Measured properties

- UPd2Al3 (high-temperature Curie-Weiss fit, for U, in the basal plane): effective paramagnetic moment (experimental) 3.6 μB